Measured properties

Task: give the experimental result for W2B5 (liquid metal, in argon, with Co).
Answer: work of adhesion 1.68 J/m²

Task: give the experimental result for SiC (ceramic, liquid metal, SiC hot-pressed with small B4C addition, with Sn, 1373 K).
Answer: work of adhesion 0.064 J/m²

Q: What work of adhesion has been measured for Al2O3 (liquid metal, with Sn, 1373 K)?
A: 0.204 J/m².

Task: give the experimental result for SiO2 (liquid metal, in H2, with Fe, 1873 K).
Answer: work of adhesion 0.913 J/m²

Task: give the experimental result for Al2O3 (sapphire, solid gold, diffusion bonded, approximate, with Au, 1273 K).
Answer: work of adhesion 0.6 J/m²

Q: What work of adhesion has been measured for Al2O3 (R-3c, (0001) face, α, solid metal particles, with Ag)?
A: 0.51 J/m².

Q: What work of adhesion has been measured for Al2O3 (liquid metal, with Pd, 1873 K)?
A: 0.735 J/m².

Q: What work of adhesion has been measured for Al2O3 (liquid metal, with Pb, 1173 K)?
A: 0.13 J/m².

Q: What work of adhesion has been measured for Al2O3 (liquid metal, at metal's melting point, with Mn)?
A: 1.285 J/m².

Task: give the experimental result for SiO2 (liquid metal, with Cu, 1423 K).
Answer: work of adhesion 0.5 J/m²

Q: What work of adhesion has been measured for SiO2 (liquid metal, in ultrahigh vacuum, with In, 429 K)?
A: 0.208 J/m².

Task: give the experimental result for Al2O3 (solid metal, with Au, 1273 K).
Answer: work of adhesion 0.53 J/m²